Reported measurements

MnCO3 (canted, weak ferromagnetism) by measurement -> magnetic order antiferromagnetic
Nd (hcp) by measurement -> magnetic order antiferromagnetic
Co2Ti (cubic Laves phase) by measurement -> magnetic order antiferromagnetic
TmMnO3 (perovskite) by measurement -> magnetic order antiferromagnetic
PrMn2Si2 (Mn moments) by measurement -> magnetic order antiferromagnetic
ErFe6Ge6 by measurement -> magnetic order antiferromagnetic
TbMo6S8 (Chevrel phase, rhombohedral) by measurement -> magnetic order antiferromagnetic
Tm3Fe5O12 (garnet, non-collinear) by measurement -> magnetic order ferrimagnetic
ErMo6Se8 (Chevrel, complex structure) by measurement -> magnetic order antiferromagnetic
Fe1.14Cr1.72Ti0.14O4 (Fd-3m, spinel) by measurement -> magnetic order ferrimagnetic
LaMnO3 (perovskite, net moment depends on oxygen content) by measurement -> magnetic order antiferromagnetic
Ba2Cu3O4Cl2 (I4/mmm, ceramic) by measurement -> magnetic order antiferromagnetic
SmRu4P12 (polycrystal, insulating phase below T*) by measurement -> magnetic order antiferromagnetic
EuOs4P12 (Im-3, filled skutterudite) by measurement -> magnetic order ferromagnetic
MnSe (type II) by measurement -> magnetic order antiferromagnetic
SmRu4P12 (filled skutterudite) by measurement -> magnetic order antiferromagnetic
TbCu2Si2 (I4/mmm, ThCr2Si2 type) by measurement -> magnetic order antiferromagnetic
DyCo2B2C by measurement -> magnetic order ferromagnetic
TbH2 (sinusoidally modulated, commensurate below about 16 K) by measurement -> magnetic order antiferromagnetic
(GaSb)0.8Mn0.2 (simple cubic, high-pressure synthesised phase) by measurement -> magnetic order ferromagnetic
Ba3Fe2TeO9 (hexagonal perovskite) by measurement -> magnetic order ferrimagnetic
FeF3 (HTB) by measurement -> magnetic order antiferromagnetic
Fe7S8 (vacancies ordered on alternate cation layers) by measurement -> magnetic order ferrimagnetic
Mn4N (perovskite structure) by measurement -> magnetic order ferrimagnetic
La1.2SrCa0.8Mn2O7 (I4/mmm, ceramic, Sr3Ti2O7 type) by measurement -> magnetic order ferromagnetic
CeAuIn by measurement -> magnetic order antiferromagnetic
FeCl2 (metamagnetic, ferromagnetic in strong field) by measurement -> magnetic order antiferromagnetic
GdMn6Al6 (I4/mmm, ThMn12 type, rare-earth moments) by measurement -> magnetic order antiferromagnetic
NdNiC2 (Amm2, CeNiC2 type) by measurement -> magnetic order antiferromagnetic
PrAgSn (P63/mmc, CaIn2 type) by measurement -> magnetic order antiferromagnetic
FePt (equiatomic alloy) by measurement -> magnetic order ferromagnetic
La0.67Ba0.33Mn0.95Ti0.05O3 (film, epitaxial on SrTiO3(001)) by measurement -> magnetic order ferromagnetic